compound	Schottky defect formation energy (experimental) [eV]
KCl (per vacancy pair)	2.26
KCl (analysis without long-range Coulomb interactions)	2.59
PbS (singly charged vacancy pair)	1.75
KCl (543 to 913 K)	2.26